Experimental results

Experiments find that GaAs (at 1150 nm, main component) has a Pockels coefficient of 1.43 pm/V.
Experiment gives Pb0.88La0.12(Zr0.4Ti0.6)0.97O3 (ceramic, r_c) a Pockels coefficient of 120 pm/V.
Experiments find that Ba2NaNb5O15 (at 633 nm, r51, clamped (high frequency)) has a Pockels coefficient of 88 pm/V.
Experiment gives CdGa2S4 (at 500 nm, r13, unclamped) a Pockels coefficient of 0.37 pm/V.